Reported measurements

compound & method & unit cell \\
\hline
Y0.28Th0.72B6 (cubic) & experiment & a = 4.11 Å \\
InP (F-43m, B3) & experiment & a = 5.85 Å \\
GaN (dark bulk crystal) & experiment & a = 3.19 Å, c = 5.19 Å \\
(Mg0.2Fe0.8)3Al2Si3O12 (Ia-3d, almandite-pyrope (garnet), 296 K) & experiment & a = 11.52 Å \\
MnSiO3 (rhodonite, natural mineral, some Ca substituting for Mn) & experiment & a = 7.68 Å, b = 11.82 Å, c = 6.71 Å \\
PbTlAgAs2S5 (hatchite, triclinic) & experiment & a = 9.22 Å, b = 7.84 Å, c = 8.06 Å \\
CdS (film, hexagonal) & experiment & a = 4.16 Å, c = 6.75 Å \\
CeGaO3 (Pm-3m, cubic perovskite, 298 K) & experiment & a = 3.87 Å \\